Laboratory data

SiC (R3m, 15R, 298 K) was studied experimentally, and its formation enthalpy equals -65.6 kJ/mol.
As measured, GeI2 (298 K) is found to have a formation enthalpy of -92 kJ/mol.
As measured, TeO2 (tetragonal, 298 K) is found to have a formation enthalpy of -316.3 kJ/mol.
As measured, Sr3(PO4)2 (298 K) is found to have a formation enthalpy of -4129 kJ/mol.
As measured, SiO2 (P41212, low cristobalite (α), 298 K) is found to have a formation enthalpy of -904.55 kJ/mol.
As2O3 was studied experimentally, and its formation enthalpy equals -613 kJ/mol.
As measured, SiO2 (298 K) is found to have a formation enthalpy of -905.5 kJ/mol.
As measured, HfB2 is found to have a formation enthalpy of -326.4 kJ/mol.